SiO2 (α-quartz, adiabatic, 298 K) was studied experimentally, and its bulk modulus equals 38 GPa.
As measured, Fe2SiO4 (Fd-3m, ringwoodite, isothermal, pressure derivative fixed at 4.8) is found to have a bulk modulus of 207 GPa.
SiO2 (stishovite, isothermal) was studied experimentally, and its bulk modulus equals 288 GPa.
As measured, SiO2 (P42/mnm, stishovite, isothermal, fitted together with K' = 5.7, 298 K) is found to have a bulk modulus of 335 GPa.